Measured properties

As measured, CuGaS2 (I-42d, direct, A transition, E parallel c, wavelength derivative reflectivity, 77 K) is found to have a band gap of 2.5 eV.